Ba2NaNb5O15 (maximum (low-temperature saturation) value) was studied experimentally, and its spontaneous polarisation equals 40 μC/cm².
As measured, Na0.5K0.5NbO3 (film, perovskite, saturated polarization at 80 kV/cm, c-axis textured film on Pt80Ir20, 298 K) is found to have a spontaneous polarisation of 21 μC/cm².
KH2PO4 was studied experimentally, and its spontaneous polarisation equals 5.3 μC/cm².
As measured, NaNbO3 (perovskite, may be a minimum value from hysteresis loops, 73 K) is found to have a spontaneous polarisation of 12 μC/cm².
BaTiO3 (tetragonal, within a single domain) was studied experimentally, and its spontaneous polarisation equals 26 μC/cm².
As measured, RbH2PO4 is found to have a spontaneous polarisation of 5.6 μC/cm².
As measured, LiTaO3 (R3c, LiNbO3 type, congruent composition, approximate, along c) is found to have a spontaneous polarisation of 50 μC/cm².
As measured, BaTiO3 (at the Curie point, 393 K) is found to have a spontaneous polarisation of 18 μC/cm².
SrBi2Ta2O9 (film, layered perovskite, approximate, Sr-deficient, Bi-rich precursor) was studied experimentally, and its spontaneous polarisation equals 10 μC/cm².
Pb5Ge3O11 (remanent, grown by glass remelting, along c, 298 K) was studied experimentally, and its spontaneous polarisation equals 3.48 μC/cm².
PbZr0.2Ti0.8O3 (film, remanent polarisation, strained epitaxial film on SrRuO3/SrTiO3(001), along c) was studied experimentally, and its spontaneous polarisation equals 105 μC/cm².
KH2AsO4 (below Curie temperature of 96 K) was studied experimentally, and its spontaneous polarisation equals 5 μC/cm².
As measured, Bi4Ti3O12 (along c) is found to have a spontaneous polarisation of 4 μC/cm².
As measured, Ca3Co1.04Mn0.96O6 (approximate, magnetically induced, low temperature, zero magnetic field, along c) is found to have a spontaneous polarisation of 0.009 μC/cm².
As measured, (NH4)2Cd2(SO4)3 (along [100]) is found to have a spontaneous polarisation of 1.2 μC/cm².
As measured, BaTiO3 (tetragonal, jump at cubic-tetragonal transition, just below Curie temperature, along [001]) is found to have a spontaneous polarisation of 18 μC/cm².
As measured, BiMnO3 (ceramic, bulk pellet, 300 K) is found to have a spontaneous polarisation of 0.23 μC/cm².
Ni3V2O8 (Cmce, approximate maximum, spin-spiral induced) was studied experimentally, and its spontaneous polarisation equals 0.01 μC/cm².
BiFeO3 (film, remanent, (001)-oriented epitaxial film, approximate, along [001], 298 K) was studied experimentally, and its spontaneous polarisation equals 55 μC/cm².
PbFe0.5Ta0.5O3 (perovskite, approximate, 200 K) was studied experimentally, and its spontaneous polarisation equals 10 μC/cm².
As measured, RbH2PO4 (90 K) is found to have a spontaneous polarisation of 5.6 μC/cm².
PbFe0.5Nb0.5O3 (perovskite, approximate) was studied experimentally, and its spontaneous polarisation equals 8 μC/cm².
K4Fe(CN)6(H2O)3 (223 K) was studied experimentally, and its spontaneous polarisation equals 1.45 μC/cm².
As measured, K4Fe(CN)6(H2O)3 (monoclinic, phase II, along [10-1], 193 K) is found to have a spontaneous polarisation of 1.4 μC/cm².
As measured, Bi4Ti3O12 (monoclinic (pseudo-orthorhombic) layer structure, approximate, component along a, along a) is found to have a spontaneous polarisation of 50 μC/cm².
Pb0.9375La0.0625(Zr0.6Ti0.4)0.984375O3 (ceramic, rhombohedral perovskite, PLZT 6.25/60/40) was studied experimentally, and its spontaneous polarisation equals 49 μC/cm².
As measured, Bi4Ti3O12 (approximate, along a) is found to have a spontaneous polarisation of 50 μC/cm².
As measured, BaTiO3 (approximate value, 298 K) is found to have a spontaneous polarisation of 25 μC/cm².
As measured, KH2AsO4 (along [001]) is found to have a spontaneous polarisation of 5 μC/cm².
As measured, PbZr0.95Ti0.05O3 (at the Curie temperature, 493 K) is found to have a spontaneous polarisation of 23 μC/cm².
As measured, LiTaO3 (trigonal (3m), along c, 298 K) is found to have a spontaneous polarisation of 50 μC/cm².
As measured, PbTiO3 is found to have a spontaneous polarisation of 76 μC/cm².